| compound | saturation moment per atom [μB], measured |
|---|---|
| SrFe12O19 | 0.625 |
| Fe64Ni36 (fcc, 5 K) | 1.66 |
| Ir1.07Mn1.07Sn0.86 (F-43m, C1_b half-Heusler) | 0.802 |
| Ni3Fe (Pm-3m, Cu3Au type, ordered, approximate) | 1.2 |
| Fe | 2.21 |
| NpAl2 (Fd-3m, cubic Laves phase (MgCu2 type)) | 0.403 |
| Ag5Cr3F14 (powder, extrapolated to 0 K) | 0.135 |
| CrPt3 (Pm-3m, Cu3Au type, ordered state, 0 K) | 0.545 |